Measured properties

| compound | ordered moment [μB], measured |
|---|---|
| CaFe2As2 (orthorhombic, antiferromagnetic low-temperature phase, for Fe) | 0.8 |
| DyGa2 (P6/mmm, for Dy, 4.2 K) | 7.5 |
| MnSi (P213, B20, approximate, low-temperature helical phase, for Mn) | 0.4 |
| RbMnBr3 (P63/mmc, CsNiCl3 type, extrapolated to 0 K, for Mn) | 3.6 |
| La2CuO4 (approximate value, for Cu) | 0.4 |
| URu2Si2 (for U, along c) | 0.03 |
| UAs (Fm-3m, NaCl type, type I phase, just above the 63 K moment-jump transition, for U) | 1.92 |
| Ca0.85Sr0.15CuO2 (tetragonal, well below Neel temperature, for Cu) | 0.51 |
| YFe10V2 (I4/mmm, ThMn12 type, 8j site, for Fe, 4.2 K) | 1.95 |
| UPd2Al3 (below Neel temperature, for U) | 0.85 |
| Er0.6Dy0.4 (basal-plane component, average per rare-earth atom, in the basal plane, 4.2 K) | 8.6 |
| TbPd2Ge2 (helicoidal magnetic order, for Tb, 1.8 K) | 8.4 |
| MnPt (P4/mmm, CuAuI type, atomically ordered, for Mn, 300 K) | 4.3 |
| PrNi2B2C (staggered ordered moment, for Pr, in the basal plane) | 0.81 |
| Fe0.47Rh0.53 (Pm-3m, powder, ordered CsCl type, approximate; ferromagnetic state above 60 C, for Rh) | 0.6 |
| UNiGa (ZrNiAl type, ground state, for U, along c) | 1.4 |